Experimental results

Measurements on Fe (atomization enthalpy at 298 K, 298 K) yield a cohesive energy of 415.5 kJ/mol.